Measured properties

formula & method & refractive index \\
\hline
Y2O3 (film, at 900 nm) & experiment & 1.83 \\
Na2H2P2O7(H2O)6 (at 589 nm, greatest principal value) & experiment & 1.4649 \\
Ba10(PO4)6(CO3) (at 589 nm, hexagonal, in the basal plane) & experiment & 1.691 \\
HIO3 (at 1064 nm, α, least principal value) & experiment & 1.8129 \\
FeSi2 (film, at 253 nm, defect CsCl, metallic phase, epitaxial on Si) & experiment & 1.989 \\
SiO2 (P42/mnm, at 589 nm, stishovite (rutile type), printed as n_beta though uniaxial) & experiment & 1.81 \\
Mg (at 435.8 nm, in vacuum) & experiment & 0.52 \\
CdSe (P63mc, at 1150 nm, wurtzite, in the basal plane) & experiment & 2.522 \\
Ca2Cu5Sb(AsO4)4(OH)6Cl(H2O)6 (C2/m, at 589 nm, richelsdorfite, greatest principal value) & experiment & 1.799 \\
ZrSiO4 (I41/amd, zircon, red light, in the basal plane) & experiment & 1.92 \\
LaF3 (at 589 nm, hexagonal, in the basal plane, 298 K) & experiment & 1.605 \\
Ge (Fd-3m, at 10600 nm, diamond cubic, 300 K) & experiment & 4.0027 \\
Na3AlF6 (at 589 nm, α, cryolite, middle principal value) & experiment & 1.3389 \\
Ca2Mg4FeSbO2(Si4Be2O18) (at 589 nm, welshite, greatest principal value) & experiment & 1.83 \\
MnCO3 (R-3c, at 589 nm, rhodochrosite, typical natural crystal, varies with composition, along c) & experiment & 1.597 \\
Ta2O5 (film, antireflection coating) & experiment & 2.2 \\
Mg3(PO4)2(H2O)8 (at 589 nm, least principal value) & experiment & 1.51 \\
Lu2O3 (at 589 nm) & experiment & 1.9349 \\
PbGe4O9 (at 589 nm, otjisumeite, greatest principal value) & experiment & 1.943 \\
Fe3(PO4)2(H2O)8 (at 589 nm, vivianite, middle principal value) & experiment & 1.629 \\
Si3N4 (at 589 nm, β, least principal value) & experiment & 2.05 \\
CaF2 (infrared window material) & experiment & 1.4 \\
KAlSi3O8 (at 589 nm, sanidine, least principal value) & experiment & 1.518 \\
K3Na(SO4)2 (at 589 nm, glaserite, in the basal plane) & experiment & 1.493 \\
EuSiO3 (at 589 nm, in the basal plane) & experiment & 1.805 \\
HfO2 (film, at 550 nm, indicative, varies with preparation) & experiment & 1.995 \\
GaSb (F-43m, at 1700 nm, zincblende) & experiment & 4 \\
Tl2Cu(SeO4)2(H2O)6 (at 589 nm, monoclinic, middle principal value) & experiment & 1.6565 \\
InAs (film, IR) & experiment & 3.42 \\
Al2O3 (R-3c, corundum, average over directions, visible light) & experiment & 1.76 \\
HgO (Pnma, at 671 nm, montroydite, least principal value) & experiment & 2.37 \\
SrCO3 (Pnma, at 589 nm, strontianite, aragonite type, vibration along a, middle principal value) & experiment & 1.664 \\